Values from experiment

formula & method & activation energy of diffusion [kcal/mol] \\
\hline
Fe (Fm-3m, γ, for C) & experiment & 36 \\
Pu (polycrystal, ε, for Au, 753 to 913 K) & experiment & 10.3 \\
Co0.699Ni0.301 (for Ni, 1045 to 1172 K) & experiment & 68.5 \\
KAlSi3O8 (orthoclase, Or94 composition, for Na) & experiment & 53 \\
Ti (polycrystal, β, first of two Arrhenius terms, for Co, 1173 to 1873 K) & experiment & 30.6 \\
W (chemical diffusion, for H, 1103 to 2403 K) & experiment & 9 \\
Fe (Fm-3m, γ, at 0.1 wt% C, steels with minor impurities, for C, 1023 to 1523 K) & experiment & 31 \\
UO2.004 (for O) & experiment & 30 \\
Al (for Al) & experiment & 35.5 \\
U (P42/mnm, polycrystal, β, for Co, 965 to 1036 K) & experiment & 27.45 \\
Fe0.478Al0.522 (Pm-3m, B2, for Fe, 1173 to 1423 K) & experiment & 66 \\
U (polycrystal, γ, for Cu, 1059 to 1313 K) & experiment & 24.06 \\